| compound | pressure derivative of the bulk modulus, lab-measured |
|---|---|
| Mg3Al2Si3O12 (Ia-3d, garnet (pyrope)) | 4.5 |
| NaAlSiO4 (Pnma, calcium ferrite type) | 4.1 |
| Al2O3 (adiabatic, Birch-Murnaghan fit) | 3.23 |
| Ge (Fd-3m, diamond) | 4.51 |
| NaCl (300 K) | 5.35 |
| In2O3 (hexagonal) | 4.74 |
| Al (derived from measured second- and third-order elastic constants) | 4.2 |
| InSb (F-43m, zincblende) | 4.9 |
| UO2 (Fm-3m, fluorite, isothermal bulk modulus, 296 K) | 4.72 |
| MgSe | 4.5 |
| ThSb (6-coordinate) | 5.2 |
| CaMgSi2O6 (Ca-pyroxene, adiabatic derivative of adiabatic modulus, corrected from isothermal) | 4.2 |